Laboratory data

composition, source, unit cell
Pb4Te6Ta10O41 (monoclinic), measured, "a = 23.412 Å, b = 20.114 Å, c = 7.501 Å"
"BaThO3 (Pm-3m, cubic perovskite)", measured, a = 4.492 Å
"Co21Ge2B6 (Fm-3m, Cr23C6 type (tau))", measured, a = 10.499 Å
SnO2 (tetragonal), measured, "a = 4.738 Å, c = 3.187 Å"
"Zr0.8Ti0.2Co1.6Al0.4 (P63/mmc, C14, nominal alloy composition, C14 and C15 phases coexist)", measured, "a = 4.993 Å, c = 8.043 Å"
"Fe3Al2Si3O12 (Ia-3d, almandite (garnet), 296 K)", measured, a = 11.532 Å
"In (I4/mmm, body-centred tetragonal)", measured, "a = 3.24 Å, c = 4.94 Å"
"V55Fe6.4Ti18.5Cr20.1 (Im-3m, bcc)", measured, a = 3.022 Å
"AlAsO4 (P42/mnm, rutile, high-pressure phase)", measured, "a = 4.359 Å, c = 2.815 Å"
"Eu3Fe5O12 (powder, cubic, 303 K)", measured, a = 12.488 Å
"Na0.42Bi0.42Ca0.16Ti0.84Hf0.16O3 (R3c, ceramic, rhombohedral perovskite R3c, nominal composition, coexisting with P4bm phase, 298 K)", measured, "a = 5.494 Å, c = 13.52 Å"
"N2 (β, hexagonal, 50 K)", measured, "a = 4.036 Å, c = 6.63 Å"